{"formula": "Cr (Im-3m, bcc, spin density wave)", "source": "measured", "Néel temperature [K]": 312}
{"formula": "NdFe3(BO3)4", "source": "measured", "Néel temperature [K]": 33}
{"formula": "Mn3Rh", "source": "measured", "Néel temperature [K]": 850}
{"formula": "NdMnO3 (Pnma, orthorhombic perovskite, from maximum of dχ'/dT; competing weak ferromagnetism)", "source": "measured", "Néel temperature [K]": 64}
{"formula": "Dy (P63/mmc, α, hcp, paramagnetic to helicoidal antiferromagnetic)", "source": "measured", "Néel temperature [K]": 178.5}
{"formula": "NdB6", "source": "measured", "Néel temperature [K]": 8.4}
{"formula": "YbBe13 (Fm-3c, NaZn13 type)", "source": "measured", "Néel temperature [K]": 1.28}
{"formula": "MnBi2Te4 (at 500 and 1000 Oe, out-of-plane field)", "source": "measured", "Néel temperature [K]": 24.2}